{"formula": "GaAs (at 82.66 nm)", "source": "measured", "extinction coefficient": 0.41}
{"formula": "SiO2 (amorphous, at 10600 nm)", "source": "measured", "extinction coefficient": 0.1}
{"formula": "GaP (at 61730 nm)", "source": "measured", "extinction coefficient": 0.00367}
{"formula": "Zn (at 589.3 nm, bulk metal)", "source": "measured", "extinction coefficient": 4.81}